Values from experiment

- AsF5 (triple point, 149 mm Hg): melting point (experimental) 193 K
- H2O (ice, ice point, air-saturated water at 101325 Pa): melting point (experimental) 273 K
- Ga2Se3: melting point (experimental) 1290 K
- ZrO2: melting point (experimental) 3000 K